In the laboratory, SiC (R3m, 33R) shows a unit cell of a = 3.08 Å, c = 83.1 Å.
According to lab measurements, SiO2 (Fd-3m, high-cristobalite) has a unit cell of a = 7.16 Å.
According to lab measurements, Mn4La6Si6O24(OH)2 (apatite, hydrothermally synthesized) has a unit cell of a = 9.66 Å, c = 7.05 Å.
According to lab measurements, Ca2Mg2Fe4Al4Si2O20 (dorrite, natural sample, Mg-poor and Fe-rich versus ideal) has a unit cell of a = 10.505 Å, b = 10.897 Å, c = 9.019 Å.
According to lab measurements, Tb (P63/mmc, hcp) has a unit cell of a = 3.585 Å, c = 5.664 Å.
According to lab measurements, Ru (hP2, 298 K) has a unit cell of a = 2.705 Å, c = 4.281 Å.
According to lab measurements, Si3W5 (I4/mcm, Si3W5 type) has a unit cell of a = 9.61 Å, c = 4.96 Å.
According to lab measurements, LiAlSi2O6(H2O) (bikitaite) has a unit cell of a = 8.61 Å, b = 4.96 Å, c = 7.61 Å.
In the laboratory, CaMg2As2 (P-3m1, Al2CaSi2 type) shows a unit cell of a = 4.34 Å, c = 7.13 Å.
In the laboratory, NdFeO3 (293 K) shows a unit cell of a = 5.453 Å, b = 5.584 Å, c = 7.768 Å.
In the laboratory, K3Eu(Si2O7) (P63/mcm, type A) shows a unit cell of a = 9.98 Å, c = 14.44 Å.
In the laboratory, RbAuO2 (KCuO2 type) shows a unit cell of a = 4.56 Å, b = 12.3 Å, c = 5.96 Å.